{"formula": "Fe(UO2)2(AsO4)2(H2O)8 (metakahlerite, calculated from X-ray cell)", "source": "measured", "density [g/cm³]": 3.84}
{"formula": "(NH4)4P2O7(H2O)1 (monoclinic)", "source": "measured", "density [g/cm³]": 1.54}
{"formula": "NaKCO3(H2O)6 (288 to 298 K)", "source": "measured", "density [g/cm³]": 1.63}
{"formula": "C (graphite, highly oriented pyrolytic graphite, ZYA grade)", "source": "measured", "density [g/cm³]": 2.267}
{"formula": "Mg3.33Al1.34Si3.33O12 (majorite-pyrope garnet, 298 K)", "source": "measured", "density [g/cm³]": 3.545}
{"formula": "CuNi2S4 (Fd-3m, fletcherite)", "source": "measured", "density [g/cm³]": 4.76}
{"formula": "Na2SO4 (thenardite, orthorhombic)", "source": "measured", "density [g/cm³]": 2.698}
{"formula": "AlO(OH) (Pnma, diaspore)", "source": "measured", "density [g/cm³]": 3.377}